When Ba3Ni2Fe24O41 (Z-type hexagonal ferrite) is measured, the magnetic order is ferrimagnetic.